formula, source, unit cell
La7O6(BO3)(PO4)2 (monoclinic), experimental, c = 12.653 Å
"Np (γ, bcc)", experimental, a = 3.518 Å